Experimental results

Bi (heat of sublimation) by measurement -> cohesive energy 208.9 kJ/mol
Np (sublimation enthalpy) by measurement -> cohesive energy 465 kJ/mol
AlSb by measurement -> cohesive energy 652 kJ/mol
In (enthalpy of atomisation at 298 K, not 0 K, 298 K) by measurement -> cohesive energy 243 kJ/mol